It takes 3.13 eV to lift an electron across the band gap of AgAlS2.

For AgTe, $E_g$ = 0.73 eV.

AgBiTe2 is a narrow-gap material with a band gap of about 0.3 eV.

Ag7PbP3S12's band gap is around 2.09 eV.